Values from experiment

Measurements on Ga1.16In0.84Se3 (P63mc, wurtzite) yield a unit cell of a = 3.96 Å, c = 6.47 Å.
Measurements on Mn5Si3 (hexagonal) yield a unit cell of a = 6.91 Å, c = 4.81 Å.